Measured properties

Cs2Pd3Se4 (C2/m, monoclinic, Cs2Pd3S4 type, approximate value) was studied experimentally, and its static permittivity equals 8.
LiNbO3 (film, polycrystalline, random grain orientation, RF magnetron sputtered on p-Si) was studied experimentally, and its static permittivity equals 28.
As measured, C (Fd-3m, diamond, CVD and DC arc jet diamond) is found to have a static permittivity of 5.6.
As measured, BaTiO3 (ceramic, poled ceramic of density 5.55) is found to have a static permittivity of 1200.
LiTaO3 (at 100 kHz, in the basal plane, 298 K) was studied experimentally, and its static permittivity equals 53.
As measured, TiO2 (ceramic, 293 K) is found to have a static permittivity of 90.
As measured, CaCO3 (at 0.2 MHz, 291 K) is found to have a static permittivity of 9.15.
Ba0.5Sr0.5TiO3 (film, 50 nm thick film, Pt electrodes) was studied experimentally, and its static permittivity equals 400.
As measured, Al23O27N5 (ceramic, AlON, at 90-110 GHz) is found to have a static permittivity of 9.175.
As measured, FeCO3 (siderite, at about 100 MHz, along c) is found to have a static permittivity of 6.8.
As measured, NdTi0.5W0.5O4 (I41/a, ceramic, scheelite, at microwave frequency) is found to have a static permittivity of 21.3.
As measured, Ba4.2Sm9.2Ti18O54 (ceramic, microwave frequency) is found to have a static permittivity of 80.3.
RbCl (Fm-3m, B1, at 0.86 MHz, relative to benzene at 20 C) was studied experimentally, and its static permittivity equals 4.95.
BaTiO3 (tetragonal, constant stress, poled multidomain, 90° domain size 15 um, along [111], 298 K) was studied experimentally, and its static permittivity equals 2853.
K0.46Na0.54NbO3 (ceramic, K4CuNb8O23-added (hard), poled ceramic, free (constant stress), along poling axis) was studied experimentally, and its static permittivity equals 290.
As measured, Zn0.7Mg0.3TiO3 (ceramic, microwave frequency) is found to have a static permittivity of 22.
Ca0.99Mg0.01SiO3 (ceramic, microwave frequency) was studied experimentally, and its static permittivity equals 6.5.
As measured, AlLaO3 (film, approximate value) is found to have a static permittivity of 27.
As measured, La(Zn0.5Ti0.5)O3 (ceramic, at microwave frequency, sol-gel) is found to have a static permittivity of 28.3.
BaSO4 (barytes, along c) was studied experimentally, and its static permittivity equals 7.7.
SrBi2Ta2O9 was studied experimentally, and its static permittivity equals 250.
Ba0.6Sr0.4TiO3 (film, undoped, at 100 kHz, about 0.26 um thick, 298 K) was studied experimentally, and its static permittivity equals 450.
Pb(Fe0.5Ta0.5)O3 (along polar axis, 300 K) was studied experimentally, and its static permittivity equals 3000.
As measured, Ge (p-type, net acceptors 3e16 cm-3) is found to have a static permittivity of 16.